- La2CuO4 (Cu site, antiferromagnetically ordered state, for Cu): hyperfine field (measured) 7.878 T
- Fe3O4 (Fd-3m, powder, magnetite, octahedral site, in 1.1 T external field, for Fe, 298 K): hyperfine field (measured) 45.13 T
- SrFe12O19 (M-type hexaferrite, 12k octahedral site, for Fe, 298 K): hyperfine field (measured) 41.6 T
- Fe (at dilute W impurity sites in iron, for W): hyperfine field (measured) 63 T
- GdCo1.4Fe2.6B (2c site, for Fe, 298 K): hyperfine field (measured) 18.31 T
- FeO(OH) (akaganeite (beta), sextet S2, approximate, for Fe, 80 K): hyperfine field (measured) 44 T
- CuFeO2 (fourth of four ferric sublattices, broadened lines, for Fe, 12 K): hyperfine field (measured) 38.7 T
- FeOOH (Pnma, goethite, very high crystallinity, for Fe, 80 K): hyperfine field (measured) 50 T
- LaFe12B6 (mean over Fe sites, for Fe, 5 K): hyperfine field (measured) 5.4 T
- YCo2Fe2B (6i1 site, for Fe, 78 K): hyperfine field (measured) 17.7 T
- RbFeF3 (powder, site I, stress-free, for Fe, 81 K): hyperfine field (measured) 17.6 T
- CoGaFeO4 (Fd-3m, spinel, tetrahedral A site, mean value, zero applied field, low temperature, for Fe): hyperfine field (measured) 50.1 T
- NaFeF4 (amorphous, mean of distribution, vapour-deposited, for Fe): hyperfine field (measured) 53 T
- Gd2Fe14B (8j2 site, for Fe, 4.2 K): hyperfine field (measured) 40.1 T
- Fe2(PO4)O (Pnma, α, Fe(II) site, for Fe, 30 K): hyperfine field (measured) 24.1 T
- Fe2.75Cr0.25Al0.5Si0.5 (Fe with 4 Fe nearest neighbours (A,C site), for Fe, 298 K): hyperfine field (measured) 20.19 T
- FeCr2S4 (Fd-3m, spinel, tetrahedral A site, for Fe, 70 K): hyperfine field (measured) 21 T
- Sr3Fe2MoO9 (powder, double perovskite, average over all Fe sites, for Fe, 4.2 K): hyperfine field (measured) 49.8 T
- Mn1.08Bi (quenched high-temperature phase (QHTP), for Bi): hyperfine field (measured) 120 T
- Fe3O4 (magnetite, tetrahedral Fe3+ site, slag in geopolymer, for Fe): hyperfine field (measured) 48.1 T
- Gd2Fe14B (4f site, for Gd, 100 K): hyperfine field (measured) 15.74 T
- Fe2O3 (hematite, approximate, natural hematite in Martian rocks and soils, for Fe, 190 to 270 K): hyperfine field (measured) 52 T
- Fe2.25Mn0.75Si (powder, A,C sites, one of five components, for Fe, 4.2 K): hyperfine field (measured) 18 T
- Nd(Co0.78Fe0.22)9Si2 (I41/amd, BaCd11 type, average over Fe sites, for Fe): hyperfine field (measured) 24.7 T
- Fe (at dilute implanted 175Hf impurity in Fe host, unannealed, 0.1 T applied field, for Hf, 0.008 K): hyperfine field (measured) 73.6 T
- FeS (P-62c, troilite, natural troilite in L6 chondrite, for Fe, 298 K): hyperfine field (measured) 31.14 T
- Gd2Fe14B (site R2, for Gd, 4.2 K): hyperfine field (measured) 27.9 T
- Fe2O3 (maghemite (γ), B (octahedral) site, for Fe, 80 K): hyperfine field (measured) 52.9 T
- Fe0.72Pt0.28 (Fm-3m, disordered fcc (A1), for Fe, 5 K): hyperfine field (measured) 36.3 T
- Fe (at dilute implanted Tm impurity, extrapolated to 0 K, for Tm): hyperfine field (measured) 625 T
- Fe (dilute impurity in iron host, for Lu): hyperfine field (measured) 61 T
- Fe2VAl (only the magnetic minority (about 4%) of Fe, attributed to disorder; slowly cooled sample, for Fe, 8 K): hyperfine field (measured) 6.1 T